Ni3Th7 is a metal, with no gap. For Sn3Th, the gap is zero.